Measurements on SiC (ceramic, alpha, sintered, >98 wt% SiC, bulk density 3.14-3.18 g/cm3, 298 to 973 K) yield a linear thermal expansion coefficient of 4 10⁻⁶/K.
Measurements on Ta (1273 K) yield a linear thermal expansion coefficient of 7.1 10⁻⁶/K.
Measurements on BaTiO3 (rhombohedral, pseudocubic cell axis, along a, 113 to 174 K) yield a linear thermal expansion coefficient of 7.8 10⁻⁶/K.
Measurements on SiO2 (quartz, in the basal plane, 313 K) yield a linear thermal expansion coefficient of 14 10⁻⁶/K.
Measurements on TaC (approximate) yield a linear thermal expansion coefficient of 6.8 10⁻⁶/K.
By experiment, one obtains for TiN (FCC) a linear thermal expansion coefficient of 9.3 10⁻⁶/K.
Measurements on Ba8Ga16Si30 (Pm-3n, type-I clathrate, 300 K) yield a linear thermal expansion coefficient of 11 10⁻⁶/K.
Measurements on TiB2 (hexagonal) yield a linear thermal expansion coefficient of 8.1 10⁻⁶/K.
Measurements on Al2O3 (ceramic, substrate ceramic) yield a linear thermal expansion coefficient of 6.5 10⁻⁶/K.
By experiment, one obtains for BaAl2Si2O8 (monocelsian) a linear thermal expansion coefficient of 2.3 10⁻⁶/K.
By experiment, one obtains for ZrC0.95 (Fm-3m, NaCl type, 83 to 299 K) a linear thermal expansion coefficient of 3.7 10⁻⁶/K.
By experiment, one obtains for Al0.997Zr0.003 (polycrystal, rapidly quenched foil, 1.0 wt% Zr, 723 K) a linear thermal expansion coefficient of 31 10⁻⁶/K.